{"formula": "V2O3 (approximate; first-order, coincides with insulator-metal transition)", "source": "measured", "Néel temperature [K]": 160}
{"formula": "CoCl2(H2O)2", "source": "measured", "Néel temperature [K]": 18}
{"formula": "Sr3MgIrO6 (R-3c, powder, K4CdCl6 type, approximate)", "source": "measured", "Néel temperature [K]": 13}
{"formula": "CrSb", "source": "measured", "Néel temperature [K]": 720}
{"formula": "CsMnBr3 (P63/mmc)", "source": "measured", "Néel temperature [K]": 8.3}
{"formula": "EuFeO3 (perovskite)", "source": "measured", "Néel temperature [K]": 662}
{"formula": "CrF2", "source": "measured", "Néel temperature [K]": 53}
{"formula": "AgCrO2 (delafossite)", "source": "measured", "Néel temperature [K]": 24}
{"formula": "(Mn0.99Ga0.01)2O3 (upper magnetic transition TN1)", "source": "measured", "Néel temperature [K]": 78}
{"formula": "ErBa2Cu3O6.64 (powder, Er sublattice ordering)", "source": "measured", "Néel temperature [K]": 0.53}
{"formula": "UAs2 (P4/nmm, Cu2Sb type, heat capacity maximum)", "source": "measured", "Néel temperature [K]": 272}
{"formula": "PrVO3 (P21/c, monoclinic P21/b)", "source": "measured", "Néel temperature [K]": 140}
{"formula": "MnAu2 (helical spin arrangement)", "source": "measured", "Néel temperature [K]": 364}
{"formula": "Tb0.5Ho0.5", "source": "measured", "Néel temperature [K]": 184}
{"formula": "DyIrSi3", "source": "measured", "Néel temperature [K]": 7.5}
{"formula": "CrSe", "source": "measured", "Néel temperature [K]": 285}